As measured, Si3N4 (ceramic, sintered, 293 K) is found to have a Young's modulus of 300 GPa.

As measured, Mg (polycrystal, 99.9+% purity) is found to have a Young's modulus of 45 GPa.